Reported measurements

- NaF (for F, 903 to 1213 K): activation energy of diffusion (lab-measured) 298 kJ/mol
- Yb (β, bcc, for Yb, 995 to 1086 K): activation energy of diffusion (lab-measured) 121 kJ/mol
- Au0.495Cd0.505 (for Cd, 713 to 823 K): activation energy of diffusion (lab-measured) 114 kJ/mol
- MoSi2 (I4/mmm, C11b, for Si, in the basal plane): activation energy of diffusion (lab-measured) 186 kJ/mol
- Nb (for Cr, 1220 to 1766 K): activation energy of diffusion (lab-measured) 337 kJ/mol
- Ag (for Cd): activation energy of diffusion (lab-measured) 175 kJ/mol
- Al2O3 (polycrystal, corundum, for Al): activation energy of diffusion (lab-measured) 440 kJ/mol
- Mo0.16Ni0.84 (polycrystal, for Mo, 1273 to 1623 K): activation energy of diffusion (lab-measured) 229 kJ/mol
- Ge (for As): activation energy of diffusion (lab-measured) 234 kJ/mol
- V (for Ni, 1175 to 1948 K): activation energy of diffusion (lab-measured) 266 kJ/mol
- Th (polycrystal, β, for V, 1643 to 1933 K): activation energy of diffusion (lab-measured) 130 kJ/mol
- Al (for Mg): activation energy of diffusion (lab-measured) 131 kJ/mol
- Fe (Im-3m, α, bcc, ferromagnetic range, for Cr): activation energy of diffusion (lab-measured) 253 kJ/mol
- Pb (fcc, for Pb, 470 to 573 K): activation energy of diffusion (lab-measured) 107 kJ/mol
- Hf (polycrystal, α, host contains 1.5 wt% Zr, for C, 1393 to 2033 K): activation energy of diffusion (lab-measured) 312 kJ/mol
- Ce (δ (bcc), for Ce, 1018 to 1064 K): activation energy of diffusion (lab-measured) 85 kJ/mol
- Fe (α, paramagnetic range, extrapolated to zero Zn concentration, for Zn, 1068 to 1169 K): activation energy of diffusion (lab-measured) 263 kJ/mol
- W (for H): activation energy of diffusion (lab-measured) 40 kJ/mol
- Fe (Fm-3m, fcc, for Fe): activation energy of diffusion (lab-measured) 284 kJ/mol
- Al2O3 (R-3c, α, for O, 1773 to 1973 K): activation energy of diffusion (lab-measured) 665 kJ/mol
- Fe0.95V0.05 (α, chemical diffusion, for V, 1223 to 1523 K): activation energy of diffusion (lab-measured) 238 kJ/mol
- Zn (for Zn, in the basal plane): activation energy of diffusion (lab-measured) 96 kJ/mol
- Fe (α, for C, 238 to 1168 K): activation energy of diffusion (lab-measured) 84 kJ/mol
- SiO2 (for H2, 773 K): activation energy of diffusion (lab-measured) 43 kJ/mol
- Fe3Al (A2/B2, approximate composition, for Mn): activation energy of diffusion (lab-measured) 240 kJ/mol
- Fe (γ, for W, 1258 to 1578 K): activation energy of diffusion (lab-measured) 272 kJ/mol
- Al (for Cu): activation energy of diffusion (lab-measured) 140 kJ/mol
- Fe (α, interstitial diffusion, for N): activation energy of diffusion (lab-measured) 77 kJ/mol
- Fe (α, for Cu): activation energy of diffusion (lab-measured) 244 kJ/mol
- ZnO (oxygen pressure 26.5-30 kPa, for O, 1423 to 1673 K): activation energy of diffusion (lab-measured) 395 kJ/mol
- Fe (Fm-3m, γ (fcc), for Cr): activation energy of diffusion (lab-measured) 268 kJ/mol
- Al0.473Fe0.527 (polycrystal, for Co): activation energy of diffusion (lab-measured) 331 kJ/mol